Laboratory data

Experiments find that Mg2P2O7 (ceramic, α, at microwave frequency) has a static permittivity of 6.1.